Measured properties

Task: give the experimental result for SrTiO3 (perovskite, doped to be conducting).
Answer: superconducting temperature 0.35 K

Q: What superconducting temperature has been measured for Dy2Ba4Cu7O15 (powder, approximate)?
A: 60 K.

Task: give the experimental result for FeSe (monolayer, single-layer film).
Answer: superconducting temperature 65 K

Task: give the experimental result for La1.85Sr0.15CuO4 (polycrystal, onset, approximate maximum).
Answer: superconducting temperature 34 K

Q: What superconducting temperature has been measured for Nb0.2Ti0.8?
A: 7.5 K.

Task: give the experimental result for (V0.83Mn0.17)3Si (Pm-3n, Cr3Si type).
Answer: superconducting temperature 8.1 K

Q: What superconducting temperature has been measured for Cs6Mo24Se26 (onset of transition)?
A: 3 K.

Q: What superconducting temperature has been measured for Nb (bcc)?
A: 9.2 K.

Task: give the experimental result for Bi2Sr2CaCu2O8 (Bi-2212, approximate, transition midpoint, annealed at 745 C in 0.3 mbar O2).
Answer: superconducting temperature 59 K

Task: give the experimental result for Rh0.1Zr0.9.
Answer: superconducting temperature 9 K

Q: What superconducting temperature has been measured for Y0.9Ca0.1Ba2Cu4O8 (polycrystal, 1-2-4, onset, nominal composition, O2-HIP at 980 C, 18.5% superconducting volume fraction)?
A: 90 K.

Q: What superconducting temperature has been measured for HoMo6S8 (reentrant, normal again below 0.61 K)?
A: 2 K.

Q: What superconducting temperature has been measured for Tl1.1Ca1.8Ba2Cu3.0O9.7 (Tl1223, primitive tetragonal)?
A: 110 K.

Task: give the experimental result for PrFeAsO0.70 (P4/nmm, polycrystal, nominal oxygen content, actual deficiency likely smaller).
Answer: superconducting temperature 43 K

Q: What superconducting temperature has been measured for Nd1.2Ba1.8Cu3O7 (ceramic, Nd-123, oxygen-annealed, O content nominal)?
A: 57 K.

Task: give the experimental result for La1.725Sr0.275CuO4.
Answer: superconducting temperature 22 K

Task: give the experimental result for Gd0.09La0.91Os2 (approximate; ferromagnetic).
Answer: superconducting temperature 6 K

Q: What superconducting temperature has been measured for Ag4Ge?
A: 0.85 K.

Q: What superconducting temperature has been measured for YBa2Cu3O7 (film, film on MgO-buffered M-plane sapphire)?
A: 85 K.

Q: What superconducting temperature has been measured for W (bulk)?
A: 0.016 K.

Task: give the experimental result for La1.6Sr0.2Nd0.2CuO4 (tetragonal, resistive midpoint).
Answer: superconducting temperature 29 K

Task: give the experimental result for Mo0.75Re0.25 (bcc, approximate).
Answer: superconducting temperature 10 K

Task: give the experimental result for Pd0.165Sb0.835 (simple cubic, metastable, splat-cooled).
Answer: superconducting temperature 4.9 K

Task: give the experimental result for Tl2Ba2CuO6 (approximate maximum value).
Answer: superconducting temperature 92 K

Task: give the experimental result for Au0.25Sb0.75 (simple cubic, metastable, splat-cooled).
Answer: superconducting temperature 6.7 K

Q: What superconducting temperature has been measured for Ir0.70Y0.30?
A: 2.2 K.

Task: give the experimental result for SmRh4B4 (tP18 (CeCo4B4 type)).
Answer: superconducting temperature 2.7 K

Task: give the experimental result for W (film, 0.2 um film deposited on cryogenic substrate).
Answer: superconducting temperature 4.1 K

Q: What superconducting temperature has been measured for YBa2Cu3O7 (powder, approximate; oxygen-deficient (7-δ), exact oxygen content unknown)?
A: 90 K.

Task: give the experimental result for Pt3Y7.
Answer: superconducting temperature 0.82 K

Q: What superconducting temperature has been measured for V3Si (fast-neutron irradiated 4x10^20 cm^-2, unannealed)?
A: 1.6 K.

Q: What superconducting temperature has been measured for Nb0.6Ti0.4?
A: 9.8 K.